When SiO2 (coesite, mean of principal indices) is measured, the refractive index is 1.59.